When CuIn3Se5 (film, ordered vacancy compound, film also contains CuInSe2, optical transmission) is measured, the optical gap is 1.24 eV.
When KCl (mostly optical values, may exceed electronic gap) is measured, the optical gap is 7.0 eV.
When C0.75H0.25 (amorphous, film, a-C:H, rf-PECVD) is measured, the optical gap is 0.95 eV.
When ZnO (film, Al-doped, sputtered 5 min, very thin film, Tauc plot) is measured, the optical gap is 3.44 eV.